## NaClO3 (298.15 K)
Measured results
formation enthalpy: -358 kJ/mol

## (As2O5)3(H2O)5 (298 K)
Measured results
formation enthalpy: -4250 kJ/mol

## CaF2 (Fm-3m, fluorite, 298 K)
Measured results
formation enthalpy: -1210 kJ/mol

## UO2.25 (U4O9 form stable below 348 K, 298.15 K)
Measured results
formation enthalpy: -1130 kJ/mol